Measured properties

formula, source, shear modulus [GPa]
"NaBr (Fm-3m, rock salt, Hill average of single-crystal constants, 295 K)", experimental, 11.57